Values from experiment

- GaP (zincblende, 300 K): hole mobility (experimental) 150 cm²/(V s)
- GaSb (F-43m, 1.5e+17 carriers per cm³, zincblende, p-type, undoped, horizontal Bridgman): hole mobility (experimental) 700 cm²/(V s)
- ZnO (film, 4.7e+18 carriers per cm³, p-type, P-doped, sputtered on c-plane sapphire): hole mobility (experimental) 1.15 cm²/(V s)
- Pb0.8Sn0.2Te (3.7e+19 carriers per cm³, p-type, 7.0e-4 at.% Ag, Hall, 77 K): hole mobility (experimental) 954 cm²/(V s)
- GaAs (300 K): hole mobility (experimental) 435 cm²/(V s)
- HgTe (cubic, 300 K): hole mobility (experimental) 350 cm²/(V s)
- Ge (Fd-3m, diamond): hole mobility (experimental) 1700 cm²/(V s)
- AgInSe2 (Bridgman-grown bulk crystal, 300 K): hole mobility (experimental) 383 cm²/(V s)
- DyB66 (Hall, 300 K): hole mobility (experimental) 10 cm²/(V s)
- SiC (P63mc, 6H, purest material, drift, 300 K): hole mobility (experimental) 100 cm²/(V s)
- Si (acceptor doping 1e16 cm-3): hole mobility (experimental) 420 cm²/(V s)
- Mg2Sn (Fm-3m, antifluorite, 300 K): hole mobility (experimental) 260 cm²/(V s)